How wide is the band gap in AgZnPS4? It's 2.76 eV.

AgTh2 is a metal (E_g = 0 eV).

Another example is Ag2SnTe3, with a band gap of around 0.08 eV.

Ag2CO3 is known to have a band gap of 2.5 eV.